Experimental results

Ba (bcc) | measured | heat capacity 28.09 J/(mol K)
S (rhombic) | measured | heat capacity 23.9 J/(mol K)
Li (Im-3m, bcc, 298 K) | measured | heat capacity 24.8 J/(mol K)
BeI2 (298 K) | measured | heat capacity 71.1 J/(mol K)
Fe (mean over 0-100 C, 273 to 373 K) | measured | heat capacity 25.4 J/(mol K)
Li (298 K) | measured | heat capacity 24.4 J/(mol K)
U4O9 (296.88 K) | measured | heat capacity 292.6 J/(mol K)
Na2CO3 | measured | heat capacity 121 J/(mol K)